How wide is the band gap in platinum diarsenide (PtAs2)? It's 0.5 eV. InPt3 is a metal ($E_g$ = 0 eV).